Laboratory data

formula	density (measured) [g/cm³]
Mg2Al4Si5O18 (cordierite, theoretical density)	2.51
SrSO4 (celestine)	3.9
BaTi0.9Zr0.1O3 (ceramic, cubic, X-ray density)	6.02
Ga2S3 (monoclinic)	3.77
C (amorphous, film, sputtered carbon, 5% sp3, hydrogen-free)	2.2
Si3N4 (ceramic, technical ceramic)	3.2
Ba(Gd0.5Pa0.5)O3 (perovskite-type)	7.461
Cu2(OH)3Cl (R-3, paratacamite)	3.74
Al2O3 (theoretical (full) density)	3.99
NaHSO4(H2O) (Cc, matteuccite, synthetic)	2.117
Rb2ZnSn3S8 (α, triclinic, X-ray density)	3.496
Co(NH3)6I2	2.1
NpI3 (orthorhombic)	6.92
SnSO4	4.2
Er (at STP)	9.058
NH4I (NaCl type, 293 K)	2.52
CaNb2O6 (Pbcn, orthorhombic, X-ray density)	4.78
CdHAsO4(H2O) (288 K)	4.164
MoNb15O40F (C2, directly measured)	4.48
FeCO3 (R-3c, siderite, given as specific gravity)	3.96
Np (orthorhombic)	20.45
Ni77.2P22.8 (amorphous)	7.8
TlCl (288 to 298 K)	7
Na3Sb	2.67
Sn (white tin, tetragonal)	7.265
Mo2C (hexagonal densely packed)	9.06
Ca2Al2SiO7 (gehlenite)	3.048
Sn3(OH)2OSO4 (orthorhombic, calculated from measured unit cell)	4.18
CuGdPbSe3 (orthorhombic, calculated from X-ray cell)	7.523
Ca1.4Sr0.3Al3.8Si8.3O24(H2O)13 (R-3m, chabazite, from X-ray cell)	2.075
SiO2 (P6222, high quartz, high-temperature form)	2.51
BeO (Na-doped phosphor)	3